Experimental results

formula	Debye temperature (experimental) [K]
Re0.56Nb0.11Zr0.11Hf0.11Ti0.11 (P63/mmc, hcp, calorimetric)	310
Mo (natural isotopic composition, elastic)	474
Yb (effective value at T from lattice heat capacity, calorimetric, 14 K)	108.9
CdTe (from elastic constants, elastic)	164
Bi (bulk value)	116
Li (fitted to heat capacity near half the Dulong-Petit value, calorimetric)	400
Ga	240
As (low-temperature limit where available, calorimetric)	275
Sn (from low-temperature heat capacity, calorimetric)	185
YNi4B (below 12 K, calorimetric)	458
Zr (calorimetric, 1.5 K)	310
BaO (Fm-3m, NaCl type, elastic)	291
Ir (from about half the Debye temperature up to it, calorimetric)	285
Zr (hcp, approximate)	260
InP (F-43m, zinc blende, diffraction, 298 K)	194
ZnSnAs2 (elastic)	270